Values from experiment

| formula | Poisson's ratio, measured |
|---|---|
| Pd (face-centered cubic) | 0.375 |
| Cu (polycrystal) | 0.335 |
| Nb4AlC3 (413 MAX phase, perpendicular to basal planes, along c) | 0.15 |
| Hf (polycrystal, hcp, commercially pure, 0.2-3% Zr, 293 K) | 0.26 |
| CaMgSi2O6 (diopside, isotropic mean value for mineral) | 0.26 |
| V2AlC (211 MAX phase) | 0.2 |
| SiC (ceramic, alpha, hot-pressed, 298 K) | 0.14 |
| LiH (polycrystal, 6Li isotope, 298 K) | 0.086 |
| SiC (ceramic, SiC-B commercial ceramic, ambient value) | 0.16 |
| CaWO4 (tetragonal, Hill average of single-crystal elastic constants, 295 K) | 0.293 |
| SiO2 (amorphous, fused quartz fibre, 298 K) | 0.17 |
| ThO2 (cubic) | 0.28 |